Values from experiment

ICl (against ZnTe source, for I) | experimental | isomer shift 1.73 mm/s